formula & method & Schottky barrier for electrons [eV] \\
\hline
Si ((001) face, n-type, Co(4/8) interface, non-uniform junction, with CoSi2) & experiment & 0.67 \\
ZnS (n-type; average where reported values spread, with Al, 300 K) & experiment & 0.8 \\